Values from experiment

Si (to Si-VII, 300 K) | experimental | transition pressure 42 GPa
GdSb (Fm-3m, NaCl type, to tP2-MnHg type, 298 K) | experimental | transition pressure 22 GPa
KCN (I, to II, 423 K) | experimental | transition pressure 0.3923 GPa
BiNiO3 (P-1, triclinic, to orthorhombic Pbnm, insulator to metal, approximate, 298 K) | experimental | transition pressure 3 GPa